{"formula": "AlSb (F-43m, 1e+17 carriers per cm³, zincblende, 300 K)", "source": "measured", "electron mobility [cm²/(V s)]": 250}
{"formula": "GaP (film, n-type, LPE layer, undoped, O contamination avoided, Hall, 1000 K)", "source": "measured", "electron mobility [cm²/(V s)]": 12}
{"formula": "ZnSe (F-43m, zincblende, intrinsic, 300 K)", "source": "measured", "electron mobility [cm²/(V s)]": 608}
{"formula": "In0.53Ga0.47As (4.5e+16 carriers per cm³, n-type, undoped, 300 K)", "source": "measured", "electron mobility [cm²/(V s)]": 7780}
{"formula": "ZnO (film, 5.1e+19 carriers per cm³, Al-doped, sputtered at 10 W, Hall, 298 K)", "source": "measured", "electron mobility [cm²/(V s)]": 2.6}
{"formula": "Sn (Fd-3m, α (grey tin, diamond structure), 100 K)", "source": "measured", "electron mobility [cm²/(V s)]": 30000}
{"formula": "Cu (metal, from conductivity times Hall coefficient, Hall)", "source": "measured", "electron mobility [cm²/(V s)]": 32}
{"formula": "GaN (film, 3.6e+19 carriers per cm³, n-type, Si-doped, MOVPE on sapphire, Hall, 298 K)", "source": "measured", "electron mobility [cm²/(V s)]": 122}
{"formula": "InP (LEC pulled, 298 K)", "source": "measured", "electron mobility [cm²/(V s)]": 4510}
{"formula": "SiC (F-43m, 3C, highest attainable value, 300 K)", "source": "measured", "electron mobility [cm²/(V s)]": 1000}
{"formula": "Ga2O3 (4e+17 carriers per cm³, β, along [010])", "source": "measured", "electron mobility [cm²/(V s)]": 78}
{"formula": "C (Fd-3m, film, diamond, n-type, P-doped 3e18 cm-3, {111} homoepitaxial CVD film, Hall, 298 K)", "source": "measured", "electron mobility [cm²/(V s)]": 180}
{"formula": "GaSb (film, n-type, highest obtained, Hall, 77 K)", "source": "measured", "electron mobility [cm²/(V s)]": 5850}
{"formula": "CdIn2S4", "source": "measured", "electron mobility [cm²/(V s)]": 56}
{"formula": "Ga2O3 (R-3c, film, α, corundum, n-type, Si-doped, heteroepitaxial film, dislocation-limited, Hall)", "source": "measured", "electron mobility [cm²/(V s)]": 32}
{"formula": "PbS (majority carrier, lightly doped, 300 K)", "source": "measured", "electron mobility [cm²/(V s)]": 600}